According to lab measurements, CeRhSi3 (I4mm, BaNiSn3 type) has a unit cell of a = 4.24 Å. According to lab measurements, PbSbO2Cl (nadorite) has a unit cell of a = 5.6 Å, b = 5.44 Å, c = 12.22 Å. In the laboratory, Sr10(ReO5)6Br2 (apatite) shows a unit cell of a = 7.43 Å, b = 18.48 Å, c = 10.58 Å. According to lab measurements, Na5Sb4O12F (cubic KSbO3 type, 493 K) has a unit cell of a = 9.35 Å. In the laboratory, MnS (Fm-3m, halite type) shows a unit cell of a = 5.21 Å. In the laboratory, K2CrO4 (orthorhombic) shows a unit cell of a = 5.88 Å, b = 10.3 Å. In the laboratory, Na13(H3O)2B6P11O42(OH)2Cl2(H2O) (cubic) shows a unit cell of a = 20.48 Å. According to lab measurements, Li2UO4 (alpha, orthorhombic) has a unit cell of a = 6.06 Å, b = 5.13 Å, c = 10.52 Å. In the laboratory, FeO (Fm-3m, wustite, B1, Fe-rich end of homogeneity range, retained at room temperature, 298 K) shows a unit cell of a = 4.31 Å. In the laboratory, Li (P63/mmc, β (A3, hcp), below 78 K) shows a unit cell of a = 3.11 Å. According to lab measurements, Ru (P63/mmc, close-packed hexagonal, 298 K) has a unit cell of a = 2.71 Å. According to lab measurements, Sc4I6C2 has a unit cell of a = 10.8 Å, b = 13.96 Å, c = 10.79 Å. In the laboratory, UBe13 (298 K) shows a unit cell of a = 10.26 Å. According to lab measurements, Fe4(Fe(CN)6)3 (powder, Prussian blue, iron(III) counter cation) has a unit cell of a = 10.19 Å. According to lab measurements, RbI has a unit cell of a = 7.34 Å. In the laboratory, B (alpha-rhombohedral) shows a unit cell of a = 4.91 Å, c = 12.56 Å. According to lab measurements, TbFe10Mo2 (I4/mmm, ThMn12 type) has a unit cell of a = 8.55 Å, c = 4.79 Å. In the laboratory, K2UF6 shows a unit cell of a = 6.54 Å. According to lab measurements, AuCd (Pm-3m, CsCl type (B2)) has a unit cell of a = 3.33 Å. According to lab measurements, PtSb (P63/mmc, NiAs type) has a unit cell of a = 4.14 Å, c = 5.47 Å. According to lab measurements, (NH4)2Er2UMo12O42(H2O)22 has a unit cell of a = 13.09 Å, b = 13.2 Å, c = 16.85 Å. According to lab measurements, C14.8PdCl2 (stage 3 graphite intercalation compound, c-axis identity period (layer repeat)) has a unit cell of c = 16.7 Å. In the laboratory, FeO (cubic) shows a unit cell of a = 4.34 Å. In the laboratory, Ca3.18Fe15.48Al1.34O28 (SFCA-I, triclinic) shows a unit cell of a = 10.43 Å, b = 11.84 Å, c = 10.61 Å.